{"formula": "Ac", "source": "lab-measured", "melting point [°C]": 1051}